Laboratory data

When Al (for H) is measured, the activation energy of diffusion is 53.163 kJ/mol.
Researchers measured Zr (P63/mmc, α, below 873 K, for Co, in the basal plane) and found that its activation energy of diffusion is 183.4 kJ/mol.
Researchers measured Al2O3 (α, Y-doped, lattice diffusion, for O) and found that its activation energy of diffusion is 590 kJ/mol.
When Al (for Cu, 648 to 892 K) is measured, the activation energy of diffusion is 138.2 kJ/mol.
Researchers measured ThO2 (for U, 2073 to 2273 K) and found that its activation energy of diffusion is 319.9 kJ/mol.
When Mg (for Mg, along c, 773 to 903 K) is measured, the activation energy of diffusion is 139 kJ/mol.
Researchers measured Hf (α, sample contains 2.1% Zr, for Hf, in the basal plane, 1493 to 1883 K) and found that its activation energy of diffusion is 348.3 kJ/mol.
When Cu (polycrystal, for Tb, 1043 to 1253 K) is measured, the activation energy of diffusion is 114.9 kJ/mol.